Ti6O11 (average per Ti atom, above the transition up to 500 K, temperature-independent term subtracted, for Ti) by measurement -> effective paramagnetic moment 0.481 μB
NdAlO3 (Curie-Weiss fit, 80 to 300 K, for Nd) by measurement -> effective paramagnetic moment 3.62 μB
GdPtSn (F-43m, MgAgAs type, for Gd) by measurement -> effective paramagnetic moment 8.28 μB
TbB6 (for Tb, 80 to 300 K) by measurement -> effective paramagnetic moment 9.43 μB
K2MnCl6 (for Mn, 300 K) by measurement -> effective paramagnetic moment 3.84 μB
Cu0.9993Fe0.0007 (polycrystal, dilute Fe impurity in Cu, from Curie-Weiss fit above 20 K with pair contribution separated, for Fe) by measurement -> effective paramagnetic moment 3.4 μB
GdCo2B2 (for Gd) by measurement -> effective paramagnetic moment 7.8 μB
Pb0.92Mn0.08Se (Fm-3m, NaCl type, for Mn) by measurement -> effective paramagnetic moment 4.9 μB